Q: What standard entropy has been measured for AlOOH (Pnma, diaspore, 298 K)?
A: 35 J/(mol K).

Task: give the experimental result for Pd (298 K).
Answer: standard entropy 38 J/(mol K)